## Sr2TiO4 (298 K)
Measured results
standard entropy: 159.1 J/(mol K)